{"formula": "CaCuAlSi2O6(OH)3 (C2/m, at 589 nm, papagoite, greatest principal value)", "source": "experimental", "refractive index": 1.672}
{"formula": "Mn3B7O13Cl (Pca21, at 589 nm, chambersite, greatest principal value)", "source": "experimental", "refractive index": 1.744}
{"formula": "NaCl (Fm-3m, at 185.409 nm, rock salt, in air)", "source": "experimental", "refractive index": 1.8935}
{"formula": "CaMgSi2O6 (C2/c, at 656.3 nm, diopside, natural crystal from Ala, not iron-free, least principal value)", "source": "experimental", "refractive index": 1.6675}